By experiment, one obtains for VTeO4 (α, for Te) a quadrupole splitting of 6 mm/s.
Measurements on Fe3Al2(SiO4)3 (Ia-3d, almandine, for Fe) yield a quadrupole splitting of 3.54 mm/s.
Measurements on Fe3(PO4)2 (graftonite, Fe2+, M1 site, 9% area, natural mineral, for Fe, 298 K) yield a quadrupole splitting of 1.95 mm/s.
By experiment, one obtains for FeTe2 (within as-cast Ga13.3Te81.7Fe5 alloy, for Fe, 298 K) a quadrupole splitting of 0.48 mm/s.
By experiment, one obtains for AlFeF5(H2O)2 (second of two fitted Fe2+ sites, for Fe, 76 K) a quadrupole splitting of 2.6 mm/s.
Measurements on Li0.5Fe0.05Ta0.95S2 (P-3m1, powder, 1T, doublet 1 of 2, for Fe, 298 K) yield a quadrupole splitting of 0.66 mm/s.
Measurements on Fe0.9O (Fe2+ site A, for Fe, 203 K) yield a quadrupole splitting of 0.58 mm/s.
By experiment, one obtains for FeAl2O4 (Fd-3m, spinel, Fe2+ on A site, for Fe) a quadrupole splitting of 1.39 mm/s.
By experiment, one obtains for (XeF3)(BiF6) (for Xe) a quadrupole splitting of 41.3 mm/s.
By experiment, one obtains for FeSi2 (Cmce, beta, first doublet, for Fe, 850 K) a quadrupole splitting of 0.38 mm/s.
By experiment, one obtains for YCo2Fe2B (2c site, for Fe, 78 K) a quadrupole splitting of 1.05 mm/s.
Measurements on BaFe11.5Mn0.5O19 (powder, hexaferrite, 4f2 site, magnetic sextet, for Fe, 300 K) yield a quadrupole splitting of 0.17 mm/s.
Measurements on Li2Sn5 (8i site, for Sn, 298 K) yield a quadrupole splitting of 0.49 mm/s.
Measurements on KFeF3 (powder, for Fe, 4.2 K) yield a quadrupole splitting of 1.98 mm/s.
Measurements on Cs2(AuI2)(AuBr4) (powder, Au(I) site, for Au, 16 K) yield a quadrupole splitting of 4.48 mm/s.
Measurements on CsAuI3 (I4/mmm, distorted perovskite, Au(I) site, for Au) yield a quadrupole splitting of 4.58 mm/s.